{"formula": "Se (298 K)", "source": "measured", "band gap [eV]": 1.8}
{"formula": "BaTiO3 (perovskite)", "source": "measured", "band gap [eV]": 3.3}
{"formula": "Cu3.75Ba4Si2Te9 (orthorhombic)", "source": "measured", "band gap [eV]": 0.89}
{"formula": "Sn (α, direct, low temperature)", "source": "measured", "band gap [eV]": 0.0}
{"formula": "Nd2O3", "source": "measured", "band gap [eV]": 4.8}
{"formula": "AgI (wurtzite, direct, T up to about 10 K, 10 K)", "source": "measured", "band gap [eV]": 3.02}
{"formula": "SrTiO3 (cubic)", "source": "measured", "band gap [eV]": 3.25}
{"formula": "CuWO4 (triclinic, indirect, approximate)", "source": "measured", "band gap [eV]": 2.1}
{"formula": "ScN (Fm-3m, rock-salt)", "source": "measured", "band gap [eV]": 0.9}
{"formula": "Bi0.78Sb0.22 (thermal gap, low temperature, resistance vs temperature)", "source": "measured", "band gap [eV]": 0.004}
{"formula": "SrGa2S4 (Fddd, orthorhombic)", "source": "measured", "band gap [eV]": 4.4}
{"formula": "C (Fd-3m, diamond, indirect, 0 K)", "source": "measured", "band gap [eV]": 5.45}
{"formula": "AgIn(WO4)2", "source": "measured", "band gap [eV]": 3.12}
{"formula": "PbS (Fm-3m, halite, 298 K)", "source": "measured", "band gap [eV]": 0.41}
{"formula": "Rb3Sn(PSe5)(P2Se6) (monoclinic)", "source": "measured", "band gap [eV]": 1.51}
{"formula": "Bi2O3 (α, monoclinic)", "source": "measured", "band gap [eV]": 2.8}
{"formula": "Na1.5SmGeSe4.25 (monoclinic)", "source": "measured", "band gap [eV]": 2.06}
{"formula": "Bi2Se3 (approximate value)", "source": "measured", "band gap [eV]": 0.3}
{"formula": "KI (film, direct, Γ8- to Γ6+ interband transition, UV optical absorption, 10 K)", "source": "measured", "band gap [eV]": 6.3}
{"formula": "Ga2O3 (β, monoclinic)", "source": "measured", "band gap [eV]": 4.5}
{"formula": "CuInGeSe4 (tetragonal)", "source": "measured", "band gap [eV]": 1.23}
{"formula": "PbO (indirect)", "source": "measured", "band gap [eV]": 2.1}
{"formula": "AgGaSe2 (direct, 298 K)", "source": "measured", "band gap [eV]": 1.81}
{"formula": "GaTe", "source": "measured", "band gap [eV]": 1.69}